formula & method & cohesive energy [kcal/mol] \\
\hline
CsBr (298 K) & experiment & 143 \\
As (heat of atomization, 300 K) & experiment & 69 \\
Po (at 298.15 K or the melting point, whichever is lower) & experiment & 34 \\
Ba (298 K) & experiment & 44 \\